Laboratory data

## LiGeBO4 (at 589 nm, middle principal value)
Lab-measured results
refractive index: 1.6857